Experimental results

Experiments find that InF3 (at 589 nm) has a refractive index of 1.453. Experiments find that Na1.34K1.58Mg1.10Fe0.02Al5.04Si30.93O72(H2O)18.66 (at 589 nm, ferrierite, natural sample, analysed composition, greatest principal value) has a refractive index of 1.486. Experiments find that MgHPO4(H2O)3 (at 589 nm, orthorhombic, least principal value) has a refractive index of 1.517. Experiments find that Mg3Al2Si3O12 (at 589 nm, pyrope) has a refractive index of 1.714. Experiment gives Mg1.853Fe0.147SiO4 (Pnma, at 589 nm, olivine, natural crystal, Fe includes minor Mn, greatest principal value) a refractive index of 1.6856. Experiments find that Y3Al5O12 (at 1064 nm) has a refractive index of 1.83. Experiments find that CdGeAs2 (I-42d, chalcopyrite, mid-infrared) has a refractive index of 3.6. Experiments find that CsI (Tl-doped scintillator) has a refractive index of 1.78.